Laboratory data

As2O3 (P21/c, claudetite, monoclinic, mean of three nearest O, for As-O) was studied experimentally, and its bond length equals 1.8 Å.